| formula | zone-centre TO phonon [cm⁻¹], lab-measured |
|---|---|
| KCl0.78Br0.22 | 135 |